Values from experiment

Experiments find that Al has a bulk modulus of 73.6 GPa.
Experiment gives EuO (Fm-3m, halite) a bulk modulus of 97 GPa.